Experimental results

Experiment gives Co2SiO4 (isotropic average from elastic moduli, 700 K) a transverse speed of sound of 3.557 km/s.
Experiments find that ZnO (300 K) has a transverse speed of sound of 2.945 km/s.
Experiments find that BaO (Fm-3m, rock salt, Hill average from single-crystal constants, 298 K) has a transverse speed of sound of 2.436 km/s.
Experiment gives ZnO (Y-cut plate, piezoelectrically active mode, in the basal plane) a transverse speed of sound of 2.88 km/s.
Experiments find that ZnO (hexagonal, along c, 293 K) has a transverse speed of sound of 2.7353 km/s.
Experiment gives PbMoO4 (I41/a, quasi-shear mode polarized in (001) plane, 15 MHz, in the basal plane) a transverse speed of sound of 1.3 km/s.
Experiments find that Cu (273 K) has a transverse speed of sound of 2.2 km/s.
Experiment gives KMg3AlSi3O10(OH)2 (phlogopite, displacement along [100]; density 2.80 g/cm3, along [011]) a transverse speed of sound of 3.66 km/s.
Experiments find that NaCl (cubic, along [100], 298 K) has a transverse speed of sound of 2.44 km/s.
Experiments find that KAl3Si3O10(OH)2 (muscovite, average for zero-porosity isotropic aggregate) has a transverse speed of sound of 3.33 km/s.
Experiment gives SiO2 (α-quartz, AT-cut plate, pure shear thickness mode, piezoelectrically stiffened, along normal of AT cut (rotated Y, +35.25 deg)) a transverse speed of sound of 3.322 km/s.
Experiment gives NaCl (Fm-3m, halite, along [100]) a transverse speed of sound of 2.4 km/s.